| Compound | Bandgap (eV) |
|---|---|
| CuInSnSe4 | 0.71 |
| HgIn2S4 | 2.0 |
| Zn3In2S6 | 2.81 |
| Hg5In2Te8 | 0.7 |